Laboratory data

Cu2ZnSnS4 (I-4, powder, kesterite, stoichiometric, quenched from 750 C) | lab-measured | unit cell a = 5.428 Å, c = 10.864 Å
Sn19.9In4.1As20.02I8 (clathrate-I) | lab-measured | unit cell a = 11.168 Å